Reported measurements

When TbNiAl2 (Cmcm, polycrystal, MgCuAl2 type, upper of two transitions; second at 11.7 K) is measured, the Néel temperature is 20 K.
Researchers measured CaFe2As2 (on heating, simultaneous with structural transition) and found that its Néel temperature is 173.5 K.
Researchers measured Ho2O2S and found that its Néel temperature is 2.5 K.
Researchers measured BaNi0.5W0.5O3 and found that its Néel temperature is 55 K.